[measured] Si0.5Ge0.5 (amorphous, film, hydrogenated a-Si,Ge:H, about 50 at.% Ge, magnetron sputtered, Tauc plot): optical gap = 1.43 eV
[measured] Cd2GeO4 (amorphous, film, as-sputtered, undoped, Tauc plot): optical gap = 3.4 eV